{"formula": "CaSO4 (anhydrite, isotropic polycrystal average)", "source": "experimental", "bulk modulus [GPa]": 62.1}
{"formula": "NaI (Fm-3m, rocksalt, low-temperature limit)", "source": "experimental", "bulk modulus [GPa]": 17.9}
{"formula": "Ir", "source": "experimental", "bulk modulus [GPa]": 364}
{"formula": "MgSiO3 (perovskite, VRH aggregate from single-crystal moduli, 298 K)", "source": "experimental", "bulk modulus [GPa]": 246.4}
{"formula": "TiO2 (rutile, 298 K)", "source": "experimental", "bulk modulus [GPa]": 216}
{"formula": "Mg2SiO4 (polycrystal, wadsleyite, adiabatic, 298 K)", "source": "experimental", "bulk modulus [GPa]": 174}
{"formula": "PbWO4 (I41/a, scheelite type, K' fixed at 4, 298 K)", "source": "experimental", "bulk modulus [GPa]": 64}
{"formula": "BeO (hexagonal, from single-crystal elastic constants)", "source": "experimental", "bulk modulus [GPa]": 249.5}
{"formula": "GeO2 (Pnnm, CaCl2 type)", "source": "experimental", "bulk modulus [GPa]": 241}
{"formula": "KCl (Fm-3m, rocksalt, low-temperature limit)", "source": "experimental", "bulk modulus [GPa]": 19.7}
{"formula": "ZnS (α)", "source": "experimental", "bulk modulus [GPa]": 74}
{"formula": "Na (78 K)", "source": "experimental", "bulk modulus [GPa]": 7.3}
{"formula": "Au (Rydberg-Vinet fit, updated ruby pressure scale, 300 K)", "source": "experimental", "bulk modulus [GPa]": 163.4}
{"formula": "Re (P63/mmc, hcp)", "source": "experimental", "bulk modulus [GPa]": 340}
{"formula": "Na (measurement temperature between 1 and 300 K)", "source": "experimental", "bulk modulus [GPa]": 6.8}
{"formula": "PbZrO3 (powder, orthorhombic perovskite, Birch-Murnaghan fit, K0' fixed at 4, 298 K)", "source": "experimental", "bulk modulus [GPa]": 154}